Reported measurements

composition, source, Néel temperature [K]
DyBa2Cu3O7 (Dy ordering), experimental, 0.93
"NaFe3(SO4)2(OH)6 (R-3m, jarosite)", experimental, 62